Experimental results

According to lab measurements, Au0.927Cr0.073 (293 K) has a resistivity of 33 μΩ cm.
According to lab measurements, Be (residual resistivity subtracted, 80 K) has a resistivity of 0.0389 μΩ cm.
In the laboratory, Li (electrical conductivity, 293 K) shows a resistivity of 9.09 μΩ cm.
According to lab measurements, U (polycrystal, α, 99.79% pure, rolled strip annealed 8 h at 600 °C, 203 K) has a resistivity of 21.75 μΩ cm.